Experimental results

Pt (approximate value) | experimental | Debye temperature 233 K
Co (at T about half the Debye temperature, calorimetric) | experimental | Debye temperature 440 K
HfZn2 (Fd-3m, polycrystal, cubic Laves phase, MgCu2 type, at 0 K, zero field, calorimetric) | experimental | Debye temperature 289 K
Sn (white, low-temperature limit, calorimetric) | experimental | Debye temperature 199 K
Cu (Debye fit to heat capacity at T near Debye temperature, calorimetric) | experimental | Debye temperature 315 K
Ba8Al16Ge30 (clathrate, flux-grown, diffraction) | experimental | Debye temperature 293 K
Ba6Er2Al4O15 (ceramic, about 96% dense ceramic, elastic, 298 K) | experimental | Debye temperature 410.4 K
LiH (7LiH, average over temperature range, calorimetric, 0 to 300 K) | experimental | Debye temperature 953 K